Values from experiment

formula & method & unit cell \\
\hline
ScZn (Pm-3m, CsCl type, 298 K) & experiment & a = 3.35 Å \\